Measured properties

## KClO3
Measured results
melting point: 357 °C

## Ca2Mg2Al28O46
Measured results
melting point: 1760 °C

## N2H5NO3 (solid, stable form)
Measured results
melting point: 70.5 °C

## Sn (approximate)
Measured results
melting point: 231 °C